Reported measurements

By experiment, one obtains for UBe13 (along a) a longitudinal speed of sound of 6500 m/s.
Measurements on Mo yield a longitudinal speed of sound of 6286 m/s.